## TiS2 (P-3m1, C6 (CdI2 type), near-stoichiometric, slightly Ti-rich, 298 K)
Lab-measured results
optical gap: 0.7 eV

## TiO2 (I41/amd, film, anatase, one layer, 62 nm, annealed at 600 C, 15% porosity, Tauc plot)
Lab-measured results
optical gap: 3.7 eV

## H0.68Ti1.83O4 (powder, undoped layered titanate, approximate value, UV-vis absorption)
Lab-measured results
optical gap: 3.5 eV

## Mg0.62Zn0.38O (film, cubic, MgO type, at edge of mixed-phase region, UV-visible transmission)
Lab-measured results
optical gap: 5.3 eV

## Cu2Te (approximate value, optical)
Lab-measured results
optical gap: 1.0 eV

## Cu2O (powder, diffuse reflectance Tauc plot)
Lab-measured results
optical gap: 1.9 eV

## InN (P63mc, film, 3e+17 carriers per cm³, wurtzite, absorption edge, not corrected for band filling, optical transmission)
Lab-measured results
optical gap: 0.7 eV

## SrSnO3 (direct allowed, undoped sample, UV-visible absorption, 298 K)
Lab-measured results
optical gap: 3.9 eV

## Cu2CdSnS4 (film, stannite)
Lab-measured results
optical gap: 1.4 eV

## Cu2O (powder, rhombic dodecahedral particles, p-type, optical absorption)
Lab-measured results
optical gap: 2.0 eV

## ZnO (film, approximate, polycrystalline film)
Lab-measured results
optical gap: 3.2 eV

## CdTe (amorphous, film, direct, 2000 A thick evaporated film, optical transmission)
Lab-measured results
optical gap: 1.5 eV